compound	unit cell (measured)
Ni49.9Mn28.5Ga21.6 (polycrystal, 7M martensite, monoclinic, at low temperature)	a = 4.25 Å, b = 5.53 Å, c = 42.34 Å
Dy (α' orthorhombic, 85 K)	a = 3.596 Å, b = 6.183 Å, c = 5.678 Å
CuInS2 (I-42d, roquesite)	a = 5.51 Å, c = 11.05 Å
Yb2Ni15B9 (298 K)	a = 15.865 Å
Li (Fm-3m, γ, fcc, cold-worked, below -201 C)	a = 4.388 Å
Cs2MnSnTe4 (orthorhombic, 203 K)	a = 6.819 Å, b = 15.063 Å, c = 25.967 Å
SmFe6Ge6 (YCo6Ge6 type)	a = 5.135 Å, c = 4.091 Å
ZrW2O8 (powder, cubic, 2 K)	a = 9.18 Å
CsLa2Ti2NbO10 (P4/mmm, powder, Dion-Jacobson layered perovskite, 297 K)	a = 3.85 Å, c = 15.397 Å
BaTiO3 (tetragonal)	a = 4 Å, c = 4.017 Å
Ba(ClO3)2(H2O) (monoclinic)	a = 8.938 Å, b = 7.837 Å, c = 9.418 Å
LiBi3O4I2 (LiBi3O4Cl2 type)	a = 3.949 Å, c = 13.22 Å